BiPt
Bandgap: 0 eV

BiZn₂VO₆
Bandgap: 2.4 eV